Experimental results

Experiments find that Zn (monovacancy, trapping model analysis) has a vacancy formation energy of 0.54 eV.
Experiments find that Mg (apparent value, linear extrapolation of ideal resistivity) has a vacancy formation energy of 0.81 eV.
Experiments find that Ni75Al25 (Pm-3m, L1_2, effective value) has a vacancy formation energy of 1.82 eV.
Experiment gives Nb (bcc) a vacancy formation energy of 2.5 eV.
Experiments find that Nb (bcc) has a vacancy formation energy of 2.7 eV.
Experiment gives GaAs (Gibbs energy, neutral vacancy, relative to As4 vapour, extrapolated from Te-doped to undoped, for Ga, 1373 K) a vacancy formation energy of 3.2 eV.
Experiment gives Cu a vacancy formation energy of 1.17 eV.
Experiment gives Kr (solid, formation enthalpy) a vacancy formation energy of 0.086 eV.
Experiment gives Ge (Fd-3m, diamond) a vacancy formation energy of 2.4 eV.
Experiment gives Pd a vacancy formation energy of 1.7 eV.
Experiment gives Au (for Au) a vacancy formation energy of 0.95 eV.
Experiments find that Au (single vacancy, central value of several studies) has a vacancy formation energy of 0.95 eV.
Experiment gives Zn (P63/mmc, hcp) a vacancy formation energy of 0.54 eV.
Experiment gives Au a vacancy formation energy of 0.87 eV.
Experiments find that Cu has a vacancy formation energy of 1.15 eV.
Experiment gives Pb a vacancy formation energy of 0.49 eV.
Experiments find that Al has a vacancy formation energy of 0.7 eV.
Experiment gives Ni76Al24 (Pm-3m, L1_2, nominal value, vacancy sublattice not identified) a vacancy formation energy of 1.6 eV.
Experiments find that Mg (P63/mmc, hcp) has a vacancy formation energy of 0.89 eV.
Experiments find that Ag has a vacancy formation energy of 1.09 eV.
Experiments find that Cd (P63/mmc, hcp) has a vacancy formation energy of 0.46 eV.
Experiments find that Cu (recommended value) has a vacancy formation energy of 1.28 eV.
Experiment gives NiAl (Pm-3m, B2, effective formation enthalpy) a vacancy formation energy of 1.5 eV.
Experiment gives W (for W) a vacancy formation energy of 3.6 eV.
Experiment gives Sn (polycrystal, cast sample) a vacancy formation energy of 0.5 eV.
Experiment gives Si (Fd-3m, diamond) a vacancy formation energy of 3.85 eV.
Experiments find that Cu (monovacancy formation enthalpy, two-state trapping model fit) has a vacancy formation energy of 1.31 eV.
Experiments find that Fe3Si (Fm-3m, DO3, approximate, formation enthalpy, Fe sublattice, for Fe) has a vacancy formation energy of 0.75 eV.
Experiments find that Cu (for Cu) has a vacancy formation energy of 1.27 eV.
Experiments find that Nb (bcc) has a vacancy formation energy of 2.6 eV.
Experiment gives Ag0.563Zn0.437 (ξ, effective formation enthalpy, trapping model) a vacancy formation energy of 0.55 eV.
Experiment gives Pb (Fm-3m, fcc) a vacancy formation energy of 0.55 eV.